Reported measurements

Cs2Mo12Se14 (R-3) | experimental | unit cell a = 9.661 Å, c = 24.55 Å
Fe2B (tetragonal) | experimental | unit cell c = 4.249 Å
Pr2O3 (hexagonal A-type) | experimental | unit cell c = 6.016 Å
Be4(OH)2(SiO4)(SiO3) (bertrandite) | experimental | unit cell a = 15.19 Å, b = 8.67 Å, c = 4.53 Å
Al80Pd10Fe10 (decagonal quasicrystal, period along tenfold axis, rounded, along c) | experimental | unit cell c = 16 Å
Re2O7 | experimental | unit cell a = 12.508 Å, b = 15.196 Å, c = 5.448 Å
Sr2V(PO4)2(H2PO4) | experimental | unit cell a = 11.078 Å, b = 11.742 Å, c = 8.951 Å
Y2Fe14B (P42/mnm, 300 K) | experimental | unit cell a = 8.761 Å, c = 12.032 Å
ZrSiO4 (I41/amd, zircon) | experimental | unit cell a = 6.63 Å, c = 6.02 Å
CeCu8Mn3 (Ce(Mn0.55Ni0.45)11 type, approximate composition, Mn-rich limit) | experimental | unit cell a = 8.432 Å, c = 4.987 Å
Mn1.967Fe1.033O4 (Fd-3m, spinel, 1523 K) | experimental | unit cell a = 8.626 Å
CuTe (vulcanite) | experimental | unit cell c = 6.946 Å
NaMn3V4O12 (Im-3, cubic AA'3B4O12-type perovskite) | experimental | unit cell a = 7.355 Å
CeO2 | experimental | unit cell a = 5.4 Å
Bi3AlSb2O11 (cubic) | experimental | unit cell a = 9.45 Å
RhAs2 (arsenopyrite, 298 K) | experimental | unit cell c = 6.15 Å
GeSe0.45Te0.55 (cubic, 892 K) | experimental | unit cell a = 5.879 Å
PbTiS3 (tetragonal) | experimental | unit cell c = 11.75 Å
YB2 (P6/mmm, AlB2 type) | experimental | unit cell c = 3.843 Å
SiO2 (Fd-3m, β-cristobalite, 814 K) | experimental | unit cell a = 7.143 Å
Bi2Se3 (Sb2S3 type) | experimental | unit cell a = 11.83 Å, b = 4.09 Å, c = 11.62 Å
CaHoO2.5 (monoclinic) | experimental | unit cell a = 6.566 Å, b = 3.567 Å, c = 5.894 Å
Cs2SnAs2Se9 (monoclinic) | experimental | unit cell a = 7.175 Å, b = 17.555 Å, c = 7.663 Å
U (base-centred orthorhombic) | experimental | unit cell a = 2.854 Å, b = 5.868 Å, c = 4.957 Å
Ag0.32Pb5.09Bi8.55Se6.08S11.92 (weibullite) | experimental | unit cell a = 53.68 Å, b = 4.11 Å, c = 15.4 Å
Ge0.5Na0.5Sb0.5Te1.5 (cubic, quenched, metastable) | experimental | unit cell a = 6.176 Å
Ta4O (orthorhombic) | experimental | unit cell a = 3.61 Å, b = 3.27 Å, c = 3.2 Å
CuSO4(H2O) (kieserite type, A2/a setting) | experimental | unit cell a = 7.635 Å, b = 7.426 Å, c = 7.176 Å
CuNd3SiS7 (hexagonal) | experimental | unit cell a = 10.116 Å
YBa2(Cu0.983Fe0.017)3O7 (orthorhombic, nominal Fe content, 77 K) | experimental | unit cell a = 3.84 Å, b = 3.87 Å, c = 11.65 Å
NOOsF7 (cubic) | experimental | unit cell a = 5.14 Å
Fe3(PO4)2 (graftonite) | experimental | unit cell a = 8.881 Å, b = 11.169 Å, c = 6.145 Å